Band gap
- UCoGa5: 0 eV
- Co2Si: 0 eV
- LuCo2: 0 eV
- CoSn3: 0 eV